| compound | core-level binding energy [eV], measured |
|---|---|
| Ag2O (film, 3d5/2, approximate value, as-deposited, for Ag) | 368 |
| Fe (3s, relative to Fermi level, for Fe) | 91.3 |
| Sm (3p3/2, for Sm) | 1420 |
| Ce (5p, unsplit, for Ce) | 20 |
| Ra (5p1/2, for Ra) | 200 |
| CsBr (5p, relative to vacuum, charging corrected, for Cs) | 15 |
| In2O3 (3d5/2, for In) | 445.1 |
| Fe2O3 (α, 3s, for Fe) | 93.4 |